InSb (298 K) | measured | piezoelectric coefficient d14 -2.4 pC/N